Values from experiment

## Tb
Lab-measured results
Poisson's ratio: 0.26